zirconium trisulphide (ZrS₃)
Gap: 2.1 eV

Zr₄Al₃
Gap: 0 eV